Experimental results

Al (99.99% purity, 293 K) was studied experimentally, and its thermal conductivity equals 238.4 W/(m K). Pt was studied experimentally, and its thermal conductivity equals 78 W/(m K). As measured, UO2 (Fm-3m, fluorite, 2000 K) is found to have a thermal conductivity of 2 W/(m K). As measured, Cu (Fm-3m, fcc) is found to have a thermal conductivity of 389 W/(m K).